{"formula": "In0.53Ga0.47As (film, GaAs-like mode, 1.43 um film on InP, 80 K)", "source": "measured", "zone-centre LO phonon [cm⁻¹]": 274}
{"formula": "GaAs", "source": "measured", "zone-centre LO phonon [cm⁻¹]": 292.8}
{"formula": "CdSe0.5Te0.5 (P63mc, wurtzite, CdSe-like mode, average of A1 and E1, 300 K)", "source": "measured", "zone-centre LO phonon [cm⁻¹]": 194}
{"formula": "Hg0.29Cd0.71Te (film, HgTe-like LO mode of two-mode alloy, 77 K)", "source": "measured", "zone-centre LO phonon [cm⁻¹]": 133}
{"formula": "PbF2 (Fm-3m, fluorite, 298 K)", "source": "measured", "zone-centre LO phonon [cm⁻¹]": 338}
{"formula": "CdS (P63mc, wurtzite, E1, in the basal plane, 290 K)", "source": "measured", "zone-centre LO phonon [cm⁻¹]": 302}
{"formula": "ZnS0.597Se0.403 (lower of two LO modes)", "source": "measured", "zone-centre LO phonon [cm⁻¹]": 234}
{"formula": "SiC", "source": "measured", "zone-centre LO phonon [cm⁻¹]": 968.9}